## YBa2Cu3O6.9 (approximate value, oxygen content from O-K edge (±0.1), in the basal plane)
Measured results
bulk plasmon energy: 26.2 eV